TiN (FCC) by measurement -> melting point 3200 K
Cu (approximate, commercial purity) by measurement -> melting point 1355 K
Ne (Fm-3m, fcc) by measurement -> melting point 24.5 K
Mg2Al4Si5O18 (orthorhombic, incongruent) by measurement -> melting point 1745 K
NdTe (cubic, column does not distinguish melting from decomposition) by measurement -> melting point 2316 K
Zn4Sb3 (β, monoclinic) by measurement -> melting point 836 K
Bi2Te3 (rhombohedral) by measurement -> melting point 858 K
SO3 by measurement -> melting point 290 K